Values from experiment

- S (at 589 nm, biaxial crystal, middle principal value): refractive index (measured) 2.043
- Zn0.73Mg0.16Mn0.08Fe0.99(SO4)2.04(OH)0.82(H2O)7 (P21/c, at 589 nm, zincobotryogen, natural crystal, microprobe composition, least principal value): refractive index (measured) 1.542
- Pb5(PO4)3Cl (P63/m, at 589 nm, pyromorphite, apatite type, along c): refractive index (measured) 2.05
- CaMg(CO3)2 (R-3, at 589 nm, dolomite, along c): refractive index (measured) 1.502